Reported measurements

Researchers measured BaTiO3 (ceramic, poled, transversely isotropic) and found that its piezoelectric coefficient e33 is 18 C/m².